Measured properties

## Er (metal, for Er)
Experimental results
effective paramagnetic moment: 9.9 μB

## K3MoCl6 (for Mo, 300 K)
Experimental results
effective paramagnetic moment: 3.8 μB

## CeCuAs2 (P4/nmm, ZrCuSi2 type, high-temperature regime, for Ce, in the basal plane)
Experimental results
effective paramagnetic moment: 2.5 μB

## FeF2 (for Fe)
Experimental results
effective paramagnetic moment: 5.6 μB